Values from experiment

Experiment gives Si (n-type, before antimony implantation, with Ni) a Schottky barrier for electrons of 0.58 eV.
Experiments find that SiC (P63mc, 4H, n-type, with Cu, 300 K) has a Schottky barrier for electrons of 1.8 eV.
Experiments find that ZnO (with Pd, 300 K) has a Schottky barrier for electrons of 0.68 eV.
Experiment gives ZnSe (n-type; average where reported values spread, with Al, 300 K) a Schottky barrier for electrons of 0.75 eV.